Tl3TaS4 is a semiconductor. Its gap is about 2.6 eV. Another example is Tl2Sn2S5, with a gap of around 1.17 eV.